Experimental results

When CrOF3 (P41, for Cr-O) is measured, the bond length is 1.5 Å.
Researchers measured Na6Zn(SO4)4(H2O)2 (P-1, to sulphate oxygen, for Zn-O) and found that its bond length is 2.1 Å.
When Ce4.8Ga3.2 (P4/ncc, Ba5Si3 type, for Ga-Ga) is measured, the bond length is 2.7 Å.
When KCr3O8 (C2/m, Cr(III)-O octahedral, average, for Cr-O) is measured, the bond length is 2 Å.
When ThNi (Pnma, ThNi type, for Ni-Ni) is measured, the bond length is 2.7 Å.
Researchers measured AlAs (for Al-As, 300 K) and found that its bond length is 2.4 Å.
Researchers measured CoSe (NiAs type, for Co-Se) and found that its bond length is 2.5 Å.
When AgNpO2(SeO3) (β, Se(1) site, for Se-O) is measured, the bond length is 1.7 Å.
When CsCoF3 (mean, 12-coordinated Cs site I, for Cs-F) is measured, the bond length is 3.1 Å.
When Zn2SnO4 (spinel, for Sn-O) is measured, the bond length is 2.1 Å.
Researchers measured LuPO4 (I41/amd, zircon, shorter of two Lu-O sets, for Lu-O, 1273 K) and found that its bond length is 2.3 Å.
When AgI (tetrahedrally coordinated structure, for Ag-I) is measured, the bond length is 2.8 Å.
When Na8(AlGeO4)6(BH4)2 (P-43n, powder, sodalite, for Ge-O) is measured, the bond length is 1.7 Å.
When RbNiF3 (hexagonal BaTiO3 type, Rb(I) site, mean of 12 neighbours, for Rb-F) is measured, the bond length is 3 Å.
When Ne (Fm-3m, fcc, extrapolated to 0 K, for Ne-Ne) is measured, the bond length is 3.1 Å.
Researchers measured Mn (Fm-3m, γ, phase stable above 1360 K, for Mn-Mn) and found that its bond length is 2.7 Å.
When ThCl4 (β, four nearest of eight neighbours, for Th-Cl) is measured, the bond length is 2.7 Å.
Researchers measured V3Al (Pm-3n, A15, for V-V) and found that its bond length is 2.4 Å.
Researchers measured BaSbF5 (Pbcm, shortest of 10-coordinate Ba, for Ba-F) and found that its bond length is 2.6 Å.
When GaSb (F-43m, zincblende, from lattice constant, for Ga-Sb, 298 K) is measured, the bond length is 2.6 Å.
Researchers measured (NH4)2Zn(NH3)2(CrO4)2 (O not bound to Zn, for Cr-O) and found that its bond length is 1.6 Å.
When Bi4Se3 (within Bi2 double layer, for Bi-Bi) is measured, the bond length is 3 Å.
Researchers measured BaTe (Fm-3m, NaCl type (B1), for Ba-Te) and found that its bond length is 3.5 Å.
When AcOF (fluorite structure, metal to anion, O and F not distinguished, for Ac-O/F) is measured, the bond length is 2.6 Å.